ZnSe (four-coordinate structure) by measurement -> cohesive energy 125 kcal/mol
Mg (heat of atomization) by measurement -> cohesive energy 35.3 kcal/mol
Tm (hcp, heat of sublimation at 25 C, 298 K) by measurement -> cohesive energy 55.787 kcal/mol
MnF2 (total bonding energy per mole of formula units) by measurement -> cohesive energy 294 kcal/mol
Y (heat of atomization at 25 C, 298 K) by measurement -> cohesive energy 102 kcal/mol
V (enthalpy of atomisation at 298 K, 298 K) by measurement -> cohesive energy 123 kcal/mol
Na (heat of vaporization at room temperature, 298 K) by measurement -> cohesive energy 26 kcal/mol
InP by measurement -> cohesive energy 155 kcal/mol
CuI by measurement -> cohesive energy 125 kcal/mol
Er (heat of sublimation at 25 C, 298 K) by measurement -> cohesive energy 76.086 kcal/mol
ZnF2 (experimental atomization energy per formula unit) by measurement -> cohesive energy 244.8 kcal/mol
Zn (heat of sublimation, 298 K) by measurement -> cohesive energy 31.2 kcal/mol